As measured, NaNO3 is found to have a Knoop hardness of 19 kgf/mm².
ScC (cubic) was studied experimentally, and its Knoop hardness equals 2700 kgf/mm².
As measured, CaF2 (fluorite) is found to have a Knoop hardness of 163 kgf/mm².
As measured, NiTi (polycrystal, 100 g load, annealed, nominal composition, large elastic recovery) is found to have a Knoop hardness of 120 kgf/mm².
CrN (film, HK 0.05, 4 um random arc coating on cemented carbide) was studied experimentally, and its Knoop hardness equals 2600 kgf/mm².
BN (hexagonal, bulk BN, not pyrolytic) was studied experimentally, and its Knoop hardness equals 230 kgf/mm².
MgO (ceramic, hot pressed) was studied experimentally, and its Knoop hardness equals 640 kgf/mm².
SiC (ceramic, α, 100 g load) was studied experimentally, and its Knoop hardness equals 2800 kgf/mm².
ZrC was studied experimentally, and its Knoop hardness equals 2138 kgf/mm².
As measured, Mo2C (ceramic, 1000 g load, hot pressed, 95.55% dense, 298 K) is found to have a Knoop hardness of 1300 kgf/mm².
MgO (Fm-3m, rock salt, 1273 K) was studied experimentally, and its Knoop hardness equals 100 kgf/mm².
As measured, YAlO3 (along c) is found to have a Knoop hardness of 1670 kgf/mm².
SiO2 (amorphous, 100 g load, 298 K) was studied experimentally, and its Knoop hardness equals 500 kgf/mm².
As measured, Al (100 g load, polished specimen later cratered by particle impact) is found to have a Knoop hardness of 22 kgf/mm².
C ((110) face, diamond, 300 K) was studied experimentally, and its Knoop hardness equals 11500 kgf/mm².
As measured, TiC (Fm-3m, NaCl type, 100 g load) is found to have a Knoop hardness of 2470 kgf/mm².